Measured properties

According to lab measurements, Co0.7Ni0.3 (polycrystal, ferromagnetic region, for Co, 1045 to 1172 K) has an activation energy of diffusion of 287.2 kJ/mol. In the laboratory, Cr0.0205Zr0.9795 (polycrystal, for Zr, 1200 to 1497 K) shows an activation energy of diffusion of 165.2 kJ/mol. According to lab measurements, Au0.51Zn0.49 (β', ordered, for Au, 701 to 923 K) has an activation energy of diffusion of 133.6 kJ/mol. In the laboratory, U (γ, for Cu, 1050 to 1350 K) shows an activation energy of diffusion of 101 kJ/mol. According to lab measurements, Sb (trigonal, for Sb, along c, 773 to 903 K) has an activation energy of diffusion of 201 kJ/mol. According to lab measurements, SiO2 (quartz, for Li, 573 to 773 K) has an activation energy of diffusion of 85.7 kJ/mol. According to lab measurements, Ni75.1Al24.9 (Pm-3m, L1_2, for Mo) has an activation energy of diffusion of 493 kJ/mol. According to lab measurements, Fe (α, ferromagnetic region, for Fe) has an activation energy of diffusion of 251 kJ/mol. In the laboratory, Ni0.9Cr0.1 (for Ni) shows an activation energy of diffusion of 293 kJ/mol. In the laboratory, Ti (β, chemical diffusion, 0-10 at.% Zr, for Zr, 1173 to 1573 K) shows an activation energy of diffusion of 167.9 kJ/mol. In the laboratory, Ni (high-energy term of two-exponential fit, for Ni, 879 to 1673 K) shows an activation energy of diffusion of 400.3 kJ/mol. In the laboratory, Pd (alpha-phase Pd-H, for H) shows an activation energy of diffusion of 22.19 kJ/mol. According to lab measurements, Fe (α, for N) has an activation energy of diffusion of 76.2 kJ/mol. According to lab measurements, Ni0.737Sb0.263 (polycrystal, β, for Ni, 873 to 1272 K) has an activation energy of diffusion of 66.2 kJ/mol. In the laboratory, Fe (Im-3m, δ, bcc, A2, for Fe, 1701 to 1765 K) shows an activation energy of diffusion of 240.7 kJ/mol. According to lab measurements, Ti0.794Mn0.206 (for Ti) has an activation energy of diffusion of 208.1 kJ/mol. According to lab measurements, Fe (δ, for Fe, 1678 to 1788 K) has an activation energy of diffusion of 258.3 kJ/mol. In the laboratory, Fe (Im-3m, α, for N) shows an activation energy of diffusion of 76.1 kJ/mol. In the laboratory, NaF (for F, 903 to 1213 K) shows an activation energy of diffusion of 298.5 kJ/mol. According to lab measurements, BeO (for Be, 2033 to 2273 K) has an activation energy of diffusion of 150.5 kJ/mol. In the laboratory, Cu (for Ga, 1153 to 1353 K) shows an activation energy of diffusion of 192.68 kJ/mol. According to lab measurements, Fe (Im-3m, bcc, paramagnetic state, for Fe) has an activation energy of diffusion of 242.8 kJ/mol. According to lab measurements, Ti (β, interdiffusion at 2.0 at.% V, for V, 1173 to 1523 K) has an activation energy of diffusion of 165.8 kJ/mol. According to lab measurements, U (β, for H, 971 to 1023 K) has an activation energy of diffusion of 15.07 kJ/mol.